{"formula": "P (cubic)", "source": "experimental", "density [g/cm³]": 1.84}
{"formula": "Ca5(SiO4)2(CO3) (spurrite)", "source": "experimental", "density [g/cm³]": 3.014}
{"formula": "YbCl3(H2O)6", "source": "experimental", "density [g/cm³]": 2.575}
{"formula": "P4S3 (orthorhombic, 290 K)", "source": "experimental", "density [g/cm³]": 2.03}
{"formula": "FeOF (P42/mnm, rutile, directly observed density)", "source": "experimental", "density [g/cm³]": 4.53}
{"formula": "Co3Sn2S2 (rhombohedral, calculated from X-ray cell, 298 K)", "source": "experimental", "density [g/cm³]": 7.25}
{"formula": "CaFeSi2O6 (C2/c, hedenbergite, C-centered clinopyroxene, from unit cell)", "source": "experimental", "density [g/cm³]": 3.656}
{"formula": "Be (P63/mmc, α, hcp)", "source": "experimental", "density [g/cm³]": 1.857}